Reported measurements

YbCrO3 (Pnma, orthorhombically distorted perovskite, Cr sublattice, weak ferromagnetic component) | measured | Néel temperature 118 K
CrS (C2/c, monoclinic) | measured | Néel temperature 450 K